Task: give the experimental result for C (Fd-3m, diamond, at 400 MHz (75 cm wavelength)).
Answer: static permittivity 5.5

Q: What static permittivity has been measured for Pb0.96Sr0.04(Zr0.53Ti0.47)0.9Mn0.1O3 (ceramic)?
A: 974.

Q: What static permittivity has been measured for Ta2O5 (approximate, 298 K)?
A: 25.

Task: give the experimental result for Zr0.91Sn0.09TiO4 (ceramic, microwave frequency, hot forged).
Answer: static permittivity 36